Measured properties

- FeSi2 (β, site I, 57Co-doped source experiment, local distortion by Co, for Fe): quadrupole splitting (experimental) 0.39 mm/s
- SnO (orthorhombic, for Sn): quadrupole splitting (experimental) 2.2 mm/s
- FeSiO3 (pyroxene, Fe2+ at M1, 3Fe neighbours, synthetic, for Fe, 298 K): quadrupole splitting (experimental) 2.49 mm/s
- KAl2(Si3Al)O10(OH)2 (muscovite, Fe2+ impurity on M1 site, for Fe, 298 K): quadrupole splitting (experimental) 2.2 mm/s
- NaMg1.6Fe1.4Al6(BO3)3Si6O18(OH)4 (R3m, tourmaline (dravite-schorl), minor Fe3+ at Y site, 3.1% area, for Fe, 298 K): quadrupole splitting (experimental) 0.265 mm/s
- Fe3(PO4)2(H2O)8 (vivianite, Fe2+ at M2; third natural sample, partly oxidised, for Fe, 298 K): quadrupole splitting (experimental) 2.93 mm/s
- Sn (beta, for Sn, 4.2 K): quadrupole splitting (experimental) 0.16 mm/s
- K2FeF5 (powder, for Fe, 77 K): quadrupole splitting (experimental) 0.7 mm/s
- Fe2TiO5 (powder, pseudobrookite, orthorhombic, 8f site, prepared at 800 °C for 120 h, for Fe, 298 K): quadrupole splitting (experimental) 0.92 mm/s
- FeCl2(H2O)2 (for Fe, 298 K): quadrupole splitting (experimental) 2.5 mm/s
- BaFe12O19 (powder, hexaferrite, 2a site, magnetic sextet, for Fe, 300 K): quadrupole splitting (experimental) 0.09 mm/s
- La0.8Sr0.2Mn0.8Fe0.2O3 (powder, paramagnetic Fe3+ doublet, 51% abundance, for Fe, 150 K): quadrupole splitting (experimental) 0.54 mm/s